## Ca2Al2SiO7 (gehlenite, congruent, at 1 atm)
Experimental results
melting point: 1590 °C